In the laboratory, RbCl (polycrystal, pressed compact, 273 K) shows a thermal conductivity of 2 W/(m K).
According to lab measurements, AlN (P63mc, wurtzite, approximate value) has a thermal conductivity of 270 W/(m K).